{"formula": "BaTiO3 (ceramic)", "source": "measured", "piezoelectric coefficient d31 [pC/N]": -150}
{"formula": "BaTiO3 (ceramic, commercial cobalt-doped, poled, typical datasheet value)", "source": "measured", "piezoelectric coefficient d31 [pC/N]": -42}
{"formula": "K0.5Na0.5NbO3 (doped with 1% Ba, magnitude only)", "source": "measured", "piezoelectric coefficient d31 [pC/N]": 43}
{"formula": "PbTiO3 (P4mm, tetragonal perovskite)", "source": "measured", "piezoelectric coefficient d31 [pC/N]": -25}
{"formula": "Pb0.6Sr0.4Nb2O6 (ceramic)", "source": "measured", "piezoelectric coefficient d31 [pC/N]": -53.4}
{"formula": "PbNb2O6 (ceramic, poled ceramic, approximate)", "source": "measured", "piezoelectric coefficient d31 [pC/N]": -9}
{"formula": "PbMg0.2233Nb0.4467Ti0.33O3 (poled, small signal, laboratory grade)", "source": "measured", "piezoelectric coefficient d31 [pC/N]": -1335}
{"formula": "BaTiO3 (ceramic)", "source": "measured", "piezoelectric coefficient d31 [pC/N]": -45}